Values from experiment

## CoAs3 (Im-3, skutterudite, approximate, 298 K)
Measured results
hole mobility: 4000 cm²/(V s)